Laboratory data

Task: give the experimental result for KH2AsO4 (at 1060 nm, tetragonal, class -42m, d36).
Answer: second-harmonic coefficient 0.43 pm/V

Task: give the experimental result for RbTiOPO4 (at 1064 nm, d31, absolute value).
Answer: second-harmonic coefficient 3.3 pm/V

Task: give the experimental result for KIO2F2 (at 1064 nm, d33, sign undetermined).
Answer: second-harmonic coefficient 2.79 pm/V

Q: What second-harmonic coefficient has been measured for ZnTe (at 1058 nm, cubic, d36)?
A: 89.6 pm/V.

Task: give the experimental result for KH2AsO4 (at 694 nm, d36).
Answer: second-harmonic coefficient 0.39 pm/V

Q: What second-harmonic coefficient has been measured for Ag3AsS3 (proustite, d22)?
A: 24 pm/V.

Task: give the experimental result for BaTiO3 (at 1064 nm, d15, 4mm phase).
Answer: second-harmonic coefficient 17 pm/V

Q: What second-harmonic coefficient has been measured for GaS (at 694.3 nm, d16)?
A: 84 pm/V.